ZrRuAs is a metal (Eg = 0 eV). The band gap of GeAs2 is 1.06 eV.